Laboratory data

According to lab measurements, Bi (273 K) has a resistivity of 101 μΩ cm.
According to lab measurements, Fe (99.9% Fe) has a resistivity of 10 μΩ cm.
In the laboratory, Pb shows a resistivity of 18 μΩ cm.
In the laboratory, NbB (rhombic) shows a resistivity of 64.5 μΩ cm.
According to lab measurements, Ce (polycrystal, β, 298 K) has a resistivity of 82.8 μΩ cm.
In the laboratory, HfN (Fm-3m, rock salt) shows a resistivity of 33 μΩ cm.
According to lab measurements, Cs (heading says room temperature, text says near 0 C) has a resistivity of 19 μΩ cm.
According to lab measurements, Ni (99.95% Ni + Co, 298 K) has a resistivity of 6.85 μΩ cm.
According to lab measurements, Hf (298 K) has a resistivity of 30.3 μΩ cm.
According to lab measurements, Sr has a resistivity of 11 μΩ cm.
In the laboratory, Pb (473.15 K) shows a resistivity of 36.478 μΩ cm.
In the laboratory, Gd (hexagonal, 273 K) shows a resistivity of 137 μΩ cm.
In the laboratory, Be (hexagonal, along c, 298 K) shows a resistivity of 4.3 μΩ cm.
According to lab measurements, PtSi (film, formed by Pt/Si reaction) has a resistivity of 30 μΩ cm.
In the laboratory, Mo (bcc, 998 K) shows a resistivity of 23.9 μΩ cm.
In the laboratory, Pr shows a resistivity of 75 μΩ cm.